Values from experiment

| formula | density [g/cm³], experimental |
|---|---|
| MgCr2O4 (Fd-3m, spinel) | 4.4 |
| Ho7FeI12 (R-3, X-ray density, 293 K) | 6.3 |
| B | 2.4 |
| B4C (theoretical full density) | 2.5 |
| VOF2 (293 K) | 3.4 |
| Ca2B5O9Cl(H2O) (hilgardite) | 2.7 |
| CoO (Fm-3m, rocksalt) | 6.5 |
| Ba2HgS3 (Pnma) | 5.6 |
| HFeO2 (Pnma, goethite) | 4.3 |
| CsBr (cubic, 300 K) | 4.5 |
| Ni3Cl2.1(OH)3.9(H2O)4 (C2/m, powder, X-ray density) | 2.7 |
| SiC (293 K) | 3.2 |
| FeTe2 (frohbergite, 298 K) | 8.1 |
| Pu2C3 (bcc) | 13 |
| SiBr4 (cubic, 194 K) | 3.3 |
| K2.4Ga2.4Ge1.6S8 (tetragonal, calculated from lattice parameters) | 2.8 |